Values from experiment

compound	core-level binding energy (experimental) [eV]
Si ((100) face, 2p, p-type, highly doped (0.01 ohm cm), hydrogen-passivated surface, for Si)	99.34
Tm (5s, for Tm)	54.7
In2O3 (film, cubic, 1s, lattice oxygen, for O)	529.95
Sb (3d3/2, C 1s at 284.5 eV, for Sb)	537.6
Mn (L3 (2p3/2), relative to Fermi level, for Mn)	638.5
Ga2O3 (powder, monoclinic, 1s, for O)	530.7
NiO (Ni 2p3/2, for Ni)	854.2
Co(OH)2 (2p3/2, for Co)	781.3
CrOOH (film, line not stated; fitted component of passive film on Cr-Mo steel, for Cr)	577
U (5p3/2, for U)	195
ZnSe (Se 3p3/2, for Se)	161
Ti2InC (1s, for C)	281.1